By experiment, one obtains for Ba0.85Ca0.15Ti0.9Zr0.1O3 (ceramic, approximate, at morphotropic phase boundary) a piezoelectric coefficient d33 of 620 pC/N.
Measurements on Ba0.85Ca0.15Zr0.1Ti0.9O3 (ceramic, perovskite, undoped, highest reported value) yield a piezoelectric coefficient d33 of 620 pC/N.
Measurements on PbZr0.62Ti0.38O3 (ceramic, sintered in air, poled at 4 MV/m) yield a piezoelectric coefficient d33 of 26 pC/N.
By experiment, one obtains for PbTiO3 (ceramic, tetragonal perovskite, doped with 4 mol% Nb, poled at 60 kV/cm and 200 C) a piezoelectric coefficient d33 of 40 pC/N.
By experiment, one obtains for Bi3.99Ti2.98V0.02O12 (ceramic, 298 K) a piezoelectric coefficient d33 of 26 pC/N.
Measurements on BaTiO3 (ceramic, poled, before grain-size optimisation) yield a piezoelectric coefficient d33 of 190 pC/N.
By experiment, one obtains for Bi0.9Eu0.1FeO3 (ceramic, rhombohedral) a piezoelectric coefficient d33 of 46 pC/N.
Measurements on Na0.45K0.025Bi0.475Ba0.05TiO3 (ceramic, perovskite, rhombohedral and tetragonal coexisting, poled, sol-gel ceramic, morphotropic phase boundary, 298 K) yield a piezoelectric coefficient d33 of 215 pC/N.
Measurements on SrBi4Ti4O15 (ceramic, orthorhombic Aurivillius, sol-gel ceramic, 96% dense) yield a piezoelectric coefficient d33 of 16 pC/N.
Measurements on AlN (P63mc, wurtzite, 298 K) yield a piezoelectric coefficient d33 of 5.5 pC/N.
By experiment, one obtains for Pb(Zn0.333Nb0.667)0.5(Zr0.47Ti0.53)0.5O3 (ceramic, perovskite, poled ceramic sintered at 1150 C, near morphotropic phase boundary) a piezoelectric coefficient d33 of 425 pC/N.
Measurements on PbZr0.53Ti0.47O3 (film, oriented film on substrate, along [111]) yield a piezoelectric coefficient d33 of 70 pC/N.